Laboratory data

According to lab measurements, Ca3N2 (hexagonal) has a standard entropy of 105 J/(mol K).
According to lab measurements, CaTiO3 (perovskite, 298 K) has a standard entropy of 93 J/(mol K).
In the laboratory, MgSO4(H2O)6 (hexahydrite, 298.15 K) shows a standard entropy of 348 J/(mol K).
In the laboratory, MgSiO3 (enstatite, 298 K) shows a standard entropy of 66 J/(mol K).